- Hg2Cl2 (298.15 K): standard entropy (measured) 195 J/(mol K)
- Dy (α, 298 K): standard entropy (measured) 75.6 J/(mol K)
- Li2O (298 K): standard entropy (measured) 37.93 J/(mol K)
- Ni3C (hexagonal, 298 K): standard entropy (measured) 106 J/(mol K)